{"formula": "Cu7.75GeS5.75Br0.25 (cubic)", "source": "experimental", "unit cell": "a = 9.94 Å"}
{"formula": "Ni2GaAs (hexagonal)", "source": "experimental", "unit cell": "c = 5.04 Å"}
{"formula": "H2SeO4(H2O) (orthorhombic)", "source": "experimental", "unit cell": "a = 8.496 Å, b = 10.453 Å, c = 9.131 Å"}
{"formula": "KH2PO4 (298 K)", "source": "experimental", "unit cell": "a = 7.453 Å, c = 6.975 Å"}
{"formula": "Fe(NO3)3(H2O)9", "source": "experimental", "unit cell": "a = 13.989 Å, b = 9.701 Å, c = 11.029 Å"}
{"formula": "RuSbS (arsenopyrite type, 298 K)", "source": "experimental", "unit cell": "a = 6.183 Å"}
{"formula": "Zn70.8Mg10.6Er18.6 ((Zn,Mg)4RE type, hexagonal)", "source": "experimental", "unit cell": "a = 14.185 Å, c = 13.957 Å"}
{"formula": "Ni74Al18.5Fe7.5 (Pm-3m, polycrystal, γ', annealed at 1100 C, before deformation)", "source": "experimental", "unit cell": "a = 3.56 Å"}
{"formula": "LiFePO4F (triclinic)", "source": "experimental", "unit cell": "b = 7.26 Å"}
{"formula": "Cr3PC (filled Re3B type)", "source": "experimental", "unit cell": "a = 3.054 Å, b = 9.704 Å, c = 7.299 Å"}
{"formula": "CsAlBP2O8(OH) (monoclinic)", "source": "experimental", "unit cell": "a = 9.208 Å, b = 8.696 Å, c = 9.469 Å"}
{"formula": "AgI (P63mc, wurtzite)", "source": "experimental", "unit cell": "a = 4.592 Å, c = 7.51 Å"}
{"formula": "SiO2 (Pm-3n, melanophlogite, 298 K)", "source": "experimental", "unit cell": "a = 13.402 Å"}
{"formula": "KBa2SnS4Cl", "source": "experimental", "unit cell": "a = 8.355 Å, c = 14.454 Å"}
{"formula": "LiCl (Fm-3m, NaCl type, derived from density with Avogadro number 6.2e23)", "source": "experimental", "unit cell": "a = 5.11 Å"}
{"formula": "Cu2CoSnSe4 (tetragonal)", "source": "experimental", "unit cell": "a = 5.668 Å"}
{"formula": "Al3CuNi (hexagonal)", "source": "experimental", "unit cell": "a = 4.06 Å, c = 4.9 Å"}
{"formula": "Na5.7Al5.7Si10.3O32(H2O)12 (zeolite P, tetragonal)", "source": "experimental", "unit cell": "a = 10.11 Å, c = 9.83 Å"}
{"formula": "Li2NH (Fm-3m, antifluorite structure)", "source": "experimental", "unit cell": "a = 5.05 Å"}
{"formula": "Mo5Si3 (P63/mcm, D8_8)", "source": "experimental", "unit cell": "a = 7.27 Å, c = 4.992 Å"}
{"formula": "Cu1.50Te (film, tetragonal γII)", "source": "experimental", "unit cell": "a = 3.98 Å, c = 6.55 Å"}
{"formula": "AuPb2BiTe2S3 (buckhornite)", "source": "experimental", "unit cell": "a = 4.108 Å"}
{"formula": "Eu (Im-3m, bcc)", "source": "experimental", "unit cell": "a = 4.572 Å"}
{"formula": "LaOs4Sb12 (Im-3, filled skutterudite)", "source": "experimental", "unit cell": "a = 9.303 Å"}